Values from experiment

Experiments find that Cd (for Ag, in the basal plane, 473 to 583 K) has an activation energy of diffusion of 105 kJ/mol.
Experiments find that KAlSi2O6 (leucite, nominally dry, for O) has an activation energy of diffusion of 59 kJ/mol.
Experiments find that Co0.89Ni0.11 (polycrystal, paramagnetic region, for Co, 1417 to 1570 K) has an activation energy of diffusion of 266 kJ/mol.
Experiments find that TiC0.925 (for W, 2403 to 2573 K) has an activation energy of diffusion of 482 kJ/mol.
Experiments find that Ni0.792Fe0.208 (for Ni, 1087 to 1473 K) has an activation energy of diffusion of 219 kJ/mol.
Experiment gives Ir (for Ir, 2092 to 2664 K) an activation energy of diffusion of 439 kJ/mol.
Experiments find that Fe0.95V0.05 (α, chemical interdiffusion, for V, 1223 to 1523 K) has an activation energy of diffusion of 238 kJ/mol.
Experiments find that Fe0.88Zn0.12 (interdiffusion, for Zn, 1068 to 1169 K) has an activation energy of diffusion of 218 kJ/mol.
Experiments find that Fe (Fm-3m, fcc, interstitial solute, for C) has an activation energy of diffusion of 144 kJ/mol.
Experiments find that Al (self-diffusion, for Al) has an activation energy of diffusion of 143 kJ/mol.
Experiment gives Cu (for P, 847 to 1319 K) an activation energy of diffusion of 136 kJ/mol.
Experiments find that CoCrFeMnNi (for Ni) has an activation energy of diffusion of 318 kJ/mol.
Experiment gives Ge (dilute, below 1200 K, for Li) an activation energy of diffusion of 49 kJ/mol.
Experiment gives Zn (for Cd, along c, 498 to 689 K) an activation energy of diffusion of 86 kJ/mol.
Experiments find that SiO2 (for H2) has an activation energy of diffusion of 36 kJ/mol.
Experiments find that YBa2Cu3O7 (lattice diffusion, for Ba) has an activation energy of diffusion of 890 kJ/mol.